Task: give the experimental result for AgI (hexagonal, along c, 273 K).
Answer: linear thermal expansion coefficient -2.26 10⁻⁶/K

Task: give the experimental result for Cu (oxygen-free high-conductivity copper, 99.99+%, 298 to 573 K).
Answer: linear thermal expansion coefficient 17.7 10⁻⁶/K

Task: give the experimental result for Si (polycrystal, annealed polysilicon).
Answer: linear thermal expansion coefficient 2.8 10⁻⁶/K

Task: give the experimental result for S.
Answer: linear thermal expansion coefficient 56.5 10⁻⁶/K

Q: What linear thermal expansion coefficient has been measured for BaGa4Se7 (monoclinic, along a)?
A: 9.24 10⁻⁶/K.

Task: give the experimental result for Ta (mean coefficient, 278 K).
Answer: linear thermal expansion coefficient 6.12 10⁻⁶/K

Task: give the experimental result for Al2O3 (in the basal plane, 2100 K).
Answer: linear thermal expansion coefficient 9.032 10⁻⁶/K

Q: What linear thermal expansion coefficient has been measured for SiC (P63mc, 4H, along c)?
A: 4.16 10⁻⁶/K.

Task: give the experimental result for Ga0.8In1.2Se3 (along c, 300 to 1100 K).
Answer: linear thermal expansion coefficient 38 10⁻⁶/K

Task: give the experimental result for Al2O3 (sapphire).
Answer: linear thermal expansion coefficient 7 10⁻⁶/K

Task: give the experimental result for Gd2Fe14B (paramagnetic, above Curie temperature, along c).
Answer: linear thermal expansion coefficient 12.5 10⁻⁶/K

Task: give the experimental result for Si3N4 (β, 293 to 1693 K).
Answer: linear thermal expansion coefficient 3.5 10⁻⁶/K

Task: give the experimental result for Si3N4 (ceramic, mean up to 1000 C, sintered with Al2O3 and Y2O3 additives).
Answer: linear thermal expansion coefficient 3.3 10⁻⁶/K

Task: give the experimental result for Ni (500 K).
Answer: linear thermal expansion coefficient 15.2 10⁻⁶/K

Q: What linear thermal expansion coefficient has been measured for Al2SiO5 (andalusite, along c, 298 to 1073 K)?
A: 2.3 10⁻⁶/K.

Q: What linear thermal expansion coefficient has been measured for Al (273 to 373 K)?
A: 23.8 10⁻⁶/K.

Task: give the experimental result for CsI (850 K).
Answer: linear thermal expansion coefficient 74.7 10⁻⁶/K

Task: give the experimental result for SiC (F-43m, 3C).
Answer: linear thermal expansion coefficient 2.77 10⁻⁶/K

Task: give the experimental result for Gd (hexagonal, 273 to 298 K).
Answer: linear thermal expansion coefficient 6.4 10⁻⁶/K

Task: give the experimental result for Cu6Sn5.
Answer: linear thermal expansion coefficient 19 10⁻⁶/K

Q: What linear thermal expansion coefficient has been measured for Au0.059Pt0.941 (composition converted from wt%, 1073 K)?
A: 11.73 10⁻⁶/K.

Q: What linear thermal expansion coefficient has been measured for CaSO4(H2O)2 (gypsum, along principal axis 3, 313 K)?
A: 29.33 10⁻⁶/K.

Task: give the experimental result for SiC (298 to 1273 K).
Answer: linear thermal expansion coefficient 6 10⁻⁶/K

Task: give the experimental result for Al2O3 (hexagonal).
Answer: linear thermal expansion coefficient 8.3 10⁻⁶/K

Q: What linear thermal expansion coefficient has been measured for BeAl2O4 (Cr-doped (alexandrite), along b)?
A: 6.1 10⁻⁶/K.

Q: What linear thermal expansion coefficient has been measured for LiNbO3 (along a)?
A: 15.4 10⁻⁶/K.

Q: What linear thermal expansion coefficient has been measured for PuO2 (298 K)?
A: 6.8 10⁻⁶/K.

Q: What linear thermal expansion coefficient has been measured for SiC (β (cubic), 873 K)?
A: 4.8 10⁻⁶/K.

Task: give the experimental result for HfW2O8 (Pa-3, β, 500 to 560 K).
Answer: linear thermal expansion coefficient -5.5 10⁻⁶/K

Task: give the experimental result for SiO2 (tridymite, well-ordered tridymite S, untreated, mean over axes, 573 to 733 K).
Answer: linear thermal expansion coefficient 15 10⁻⁶/K

Task: give the experimental result for BaWO4 (I41/a, powder, scheelite, along c, 623 K).
Answer: linear thermal expansion coefficient 31.31 10⁻⁶/K

Q: What linear thermal expansion coefficient has been measured for Al2O3 (sapphire)?
A: 5.6 10⁻⁶/K.